{"formula": "Sr0.5Ba0.5Nb2O6 (at 1064.2 nm, tetragonal, d31)", "source": "experimental", "second-harmonic coefficient [pm/V]": 4.9}
{"formula": "LiNbO3 (at 1060 nm, d31)", "source": "experimental", "second-harmonic coefficient [pm/V]": -5.5}
{"formula": "CdSe (at 2120 nm, hexagonal, 6mm, d33)", "source": "experimental", "second-harmonic coefficient [pm/V]": 40}
{"formula": "BaTiO3 (d33)", "source": "experimental", "second-harmonic coefficient [pm/V]": -7.1}
{"formula": "SiO2 (d11, crystal of point group 32)", "source": "experimental", "second-harmonic coefficient [pm/V]": 0.33}
{"formula": "Ba2NaNb5O15 (d32)", "source": "experimental", "second-harmonic coefficient [pm/V]": -15}
{"formula": "CdGeAs2 (at 10600 nm, d36, measured relative to AgGaSe2)", "source": "experimental", "second-harmonic coefficient [pm/V]": 186}
{"formula": "TlIO3 (at 1064 nm, d33, relative to LiIO3 d33)", "source": "experimental", "second-harmonic coefficient [pm/V]": 6.85}
{"formula": "BaB2O4 (β, d21)", "source": "experimental", "second-harmonic coefficient [pm/V]": -2.3}
{"formula": "Ag3AsS3 (at 10600 nm, proustite, d22)", "source": "experimental", "second-harmonic coefficient [pm/V]": 18}
{"formula": "LiNbO3 (3m, d33, 5 mol% Mg-doped, near-stoichiometric, fundamental 1064 nm where available)", "source": "experimental", "second-harmonic coefficient [pm/V]": -30}
{"formula": "BiB3O6 (d211, full tensor notation)", "source": "experimental", "second-harmonic coefficient [pm/V]": 2.3}
{"formula": "KNbO3 (orthorhombic (mm2), d24, fundamental 1064 nm where available)", "source": "experimental", "second-harmonic coefficient [pm/V]": -12.8}
{"formula": "LiNbO3 (at 852 nm, d31, absolute value, congruent (Li/Nb = 0.946))", "source": "experimental", "second-harmonic coefficient [pm/V]": 4.8}
{"formula": "LiGaO2 (at 1064.2 nm, d31, magnitude; sign opposite to d32; relative to KDP d36)", "source": "experimental", "second-harmonic coefficient [pm/V]": 0.066}
{"formula": "BiB3O6 (d25)", "source": "experimental", "second-harmonic coefficient [pm/V]": 2.4}